Reported measurements

Task: give the experimental result for Si (from specific heat at this temperature, calorimetric, 300 K).
Answer: Debye temperature 643 K

Task: give the experimental result for NaCl (rock salt).
Answer: Debye temperature 281 K

Q: What Debye temperature has been measured for Cu (from Debye-Waller factor, diffraction, 300 K)?
A: 298 K.

Task: give the experimental result for KI (from low-temperature T^3 heat capacity, calorimetric).
Answer: Debye temperature 131 K

Q: What Debye temperature has been measured for Zn50Mg42Y8 (icosahedral quasicrystal, from T^3 coefficient, calorimetric)?
A: 326 K.

Task: give the experimental result for Li.
Answer: Debye temperature 344 K

Q: What Debye temperature has been measured for As (low-temperature limit, calorimetric, 0 K)?
A: 275 K.

Q: What Debye temperature has been measured for Al (mean value fitted over temperature range, calorimetric, 19 to 773 K)?
A: 398 K.

Task: give the experimental result for K (high-T fit to heat capacity near half the Debye temperature, calorimetric).
Answer: Debye temperature 99 K

Task: give the experimental result for CaF2 (approximate high-temperature limit, calorimetric).
Answer: Debye temperature 490 K

Q: What Debye temperature has been measured for BaF2 (Fm-3m)?
A: 283 K.

Q: What Debye temperature has been measured for Au (fit of heat capacity over whole temperature range, calorimetric)?
A: 165 K.